Laboratory data

- Ge (donor, for As): defect level below the conduction band (measured) 14.2 meV
- Ge (donor, for Li): defect level below the conduction band (measured) 9.98 meV